Measured properties

When Cr5Te6 is measured, the magnetic order is ferromagnetic.
Researchers measured TbAu2Si2 (powder) and found that its magnetic order is antiferromagnetic.
When NpFe2 (polycrystal, Laves phase) is measured, the magnetic order is ferromagnetic.
Researchers measured CeSb and found that its magnetic order is antiferromagnetic.
When Co30Fe70 (film) is measured, the magnetic order is ferromagnetic.
Researchers measured Ca3Cu3(PO4)4 (order between ferrimagnetic chains) and found that its magnetic order is ferromagnetic.
When FeTe (H (hexagonal), 2D thin layers) is measured, the magnetic order is ferromagnetic.
When FeO (fcc magnetic ion lattice) is measured, the magnetic order is antiferromagnetic.
Researchers measured FePS3 (zigzag) and found that its magnetic order is antiferromagnetic.
Researchers measured Ce2Ni7 and found that its magnetic order is ferromagnetic.
Researchers measured Cr3Se4 (C2/m, monoclinic) and found that its magnetic order is antiferromagnetic.
When La0.45Sr0.55MnO3 (polycrystal, metallic) is measured, the magnetic order is antiferromagnetic.
Researchers measured Fe83B16.5Si0.5 (amorphous) and found that its magnetic order is ferromagnetic.
When Cr (bulk, almost commensurate) is measured, the magnetic order is antiferromagnetic.
Researchers measured Fe2O3 (γ (maghemite), spinel structure) and found that its magnetic order is ferrimagnetic.
When LaBaCo2O5.5 (ordered perovskite, low-temperature state, with a weak FM-like fraction) is measured, the magnetic order is antiferromagnetic.